Reported measurements

In the laboratory, SrFe0.8Co0.2O2.75 (powder, monoclinic vacancy-ordered perovskite, 298 K) shows a monoclinic angle β of 90 °.

According to lab measurements, Nd3Fe27.0V2.0H4.0 (powder) has a monoclinic angle β of 97 °.

According to lab measurements, KLiMg2Si4O10F2 (taeniolite, synthetic) has a monoclinic angle β of 100 °.

In the laboratory, UO2SeO4(H2O)4 shows a monoclinic angle β of 120 °.

According to lab measurements, Cu2O(SO4) (dolerophanite) has a monoclinic angle β of 108 °.

According to lab measurements, ClF3 (monoclinic, 173 K) has a monoclinic angle β of 96 °.

In the laboratory, Rb2Pt(CN)4Cl0.27(H2O)3 (powder, monoclinic) shows a monoclinic angle β of 107 °.

In the laboratory, (NH4)4Mn9B2(OH)2(HPO4)4(PO4)6 shows a monoclinic angle β of 108 °.

According to lab measurements, Mn5(PO3OH)2(PO4)2(H2O)4 (hureaulite) has a monoclinic angle β of 97 °.

In the laboratory, S (β-S8, monoclinic, ordered low-temperature form, 113 K) shows a monoclinic angle β of 96 °.

In the laboratory, CdBiSe2I (monoclinic) shows a monoclinic angle β of 91 °.

In the laboratory, Tb3Ni19B10 (298 K) shows a monoclinic angle β of 91 °.

According to lab measurements, (Fe0.78Mn0.21Mg0.01)3(PO4)2 (sarcopside) has a monoclinic angle β of 90 °.

According to lab measurements, AuAgTe4 (sylvanite) has a monoclinic angle β of 145 °.

According to lab measurements, Ho2(OH)4SO4 (powder) has a monoclinic angle β of 100 °.

According to lab measurements, Na2Mg(SO4)2(H2O)4 (astrakhanite (blödite)) has a monoclinic angle β of 101 °.